Values from experiment

compound	isomer shift (measured) [mm/s]
UOTe (against Cu(I) source at 80 K, for Te, 78 K)	0.31